Experimental results

Experiments find that Ge (Fd-3m, at 4000 nm, diamond cubic, 300 K) has a refractive index of 4.
Experiment gives KLiMn2Si4O12 (C2/m, at 589 nm, norrishite 1M, greatest principal value) a refractive index of 1.8.
Experiments find that ZnSe (at 14000 nm, CVD material) has a refractive index of 2.4.
Experiment gives Ca5(PO4)3Cl (P63/m, at 589 nm, chlorapatite, hexagonal, synthetic, along c) a refractive index of 1.7.
Experiments find that Ni2SiO4 (at 589 nm, least principal value) has a refractive index of 2.
Experiments find that InSb (at 387.5 nm) has a refractive index of 3.5.
Experiments find that GaSb (mean over infrared transmission region) has a refractive index of 3.8.
Experiments find that LiGeBO4 (at 589 nm, middle principal value) has a refractive index of 1.7.
Experiments find that Si (at 2554 nm, 275 K) has a refractive index of 3.4.
Experiment gives SiC (at 190 nm, 298 K) a refractive index of 4.
Experiment gives PbWO4 (P21/c, at 589 nm, monoclinic, greatest principal value) a refractive index of 2.3.
Experiments find that As2S3 (amorphous, near infrared transmission peak) has a refractive index of 2.4.
Experiment gives ZnSe (at 620 nm) a refractive index of 2.6.
Experiments find that Be3Al2Si6O18 (P6/mcc, at 589 nm, beryl, natural emerald (Borbur, Colombia), Cr-bearing, in the basal plane) has a refractive index of 1.6.
Experiments find that RbI (at 1550 nm) has a refractive index of 1.6.
Experiment gives NH4Cr(SO4)2(H2O)12 (at 589 nm) a refractive index of 1.5.